Cd (zero field, SRD1000 reference sample) | lab-measured | superconducting temperature 0.5195 K
Nb2.85SnZr0.15 (clad) | lab-measured | superconducting temperature 18.07 K
NbN (Fm-3m, B1, tunnelling sample, below bulk value) | lab-measured | superconducting temperature 14 K
Fe1.01Se (P4/nmm, β, tetragonal PbO-type) | lab-measured | superconducting temperature 8.5 K
Sn (β-tin) | lab-measured | superconducting temperature 3.7 K
YBa2Cu3O7 (film, on SrTiO3, processed at 605 C) | lab-measured | superconducting temperature 92 K
Nb3Ge (Pm-3n, A15, before irradiation) | lab-measured | superconducting temperature 21 K
Cd0.3Hg0.7 | lab-measured | superconducting temperature 1.7 K
Ca2Al3Si4 (synthesized at high pressure) | lab-measured | superconducting temperature 6.4 K
NbSn2 (orthorhombic) | lab-measured | superconducting temperature 2.6 K
SN (polymeric (SN)x) | lab-measured | superconducting temperature 0.26 K
Ta3Au (Im-3m, bcc (A2), metastable, rapidly quenched) | lab-measured | superconducting temperature 0.82 K
BiCu (unstable phase) | lab-measured | superconducting temperature 2.2 K
Ca0.5Na0.5Fe2As2 (122 type, approximate) | lab-measured | superconducting temperature 20 K
YbBa2Cu3O7 | lab-measured | superconducting temperature 89 K
Mo4Re2Te8 (Chevrel phase, rhombohedral) | lab-measured | superconducting temperature 3.5 K